compound, source, piezoelectric coefficient d14 [pC/N]
NaClO3, measured, -1.75
"SiO2 (α-quartz, right-handed quartz, 298 K)", measured, -0.727
"KH2AsO4 (I-42d, tetragonal, 273 K)", measured, 26.6